Reported measurements

CoSb3 (skutterudite, 3d5/2, for Sb) | experimental | core-level binding energy 528.1 eV
Tl (5d3/2, for Tl) | experimental | core-level binding energy 15 eV
Th (5d3/2, for Th) | experimental | core-level binding energy 92.5 eV
S2F10 (2p, solid state, for S) | experimental | core-level binding energy 174.6 eV
Ni (3p3/2, for Ni) | experimental | core-level binding energy 65.7 eV
Yb (5p1/2, for Yb) | experimental | core-level binding energy 30 eV
YVO4 (2p3/2, for V) | experimental | core-level binding energy 518.4 eV
K3V(NO)(CN)5 (N 1s, CN group, for N) | experimental | core-level binding energy 398.8 eV